Experimental results

By experiment, one obtains for C (graphite, differential heat, limit of zero coverage, for C6H6, 308.2 K) a heat of adsorption of 0.3747 eV.